Laboratory data

Researchers measured PbFe12O19 (P63/mmc, magnetoplumbite, theoretical density from unit cell, 298 K) and found that its density is 5690 kg/m³.

Researchers measured Cr2O3 (hexagonal) and found that its density is 5210 kg/m³.

Researchers measured NbC and found that its density is 7900 kg/m³.

When BaSO4 (baryte) is measured, the density is 4500 kg/m³.

Researchers measured Ca9Si6O18H2(OH)8(H2O)6 (jennite) and found that its density is 2332 kg/m³.

Researchers measured TiSi2 and found that its density is 4150 kg/m³.

Researchers measured Cu (commercial purity, 1356 K) and found that its density is 8320 kg/m³.

When LaC2 (I4/mmm, CaC2 type) is measured, the density is 5290 kg/m³.

When P (cubic P4, 298 K) is measured, the density is 1820 kg/m³.

Researchers measured WN (hexagonal) and found that its density is 15940 kg/m³.

Researchers measured Ti (600 K) and found that its density is 4470 kg/m³.

When B2O3 (amorphous) is measured, the density is 1850 kg/m³.

When NaClO4(H2O) (298 K) is measured, the density is 2020 kg/m³.

Researchers measured C (Fd-3m, diamond, approximate) and found that its density is 3500 kg/m³.

When C is measured, the density is 2266 kg/m³.

Researchers measured NH4NO3 (II (tetragonal)) and found that its density is 1600 kg/m³.

When Al23O27N5 (Fd-3m, ceramic, γ spinel, 35.7 mol% AlN) is measured, the density is 3714 kg/m³.

When HgBr2 (298 K) is measured, the density is 6109 kg/m³.

When Fe (1600 K) is measured, the density is 7420 kg/m³.

Researchers measured Cu (293 K) and found that its density is 8954 kg/m³.

When ThO2 (700 K) is measured, the density is 9900 kg/m³.

Researchers measured S (Fddd, orthorhombic) and found that its density is 2068 kg/m³.

Researchers measured Ni (approximate) and found that its density is 8915 kg/m³.

Researchers measured Si (1000 K) and found that its density is 2310 kg/m³.

When Mo (25 um fibre) is measured, the density is 10200 kg/m³.

Researchers measured Be (polycrystal, 100 K) and found that its density is 1862 kg/m³.

Researchers measured K (100 K) and found that its density is 898 kg/m³.

Researchers measured NiAl and found that its density is 5850 kg/m³.

When TiO (Fm-3m, rock salt) is measured, the density is 4888 kg/m³.

Researchers measured TiO2 (Pbca, brookite, theoretical density from unit cell) and found that its density is 4133 kg/m³.

When Ca(NO3)2(H2O)4 is measured, the density is 1896 kg/m³.

When RaCl2 (monoclinic, 298 K) is measured, the density is 4910 kg/m³.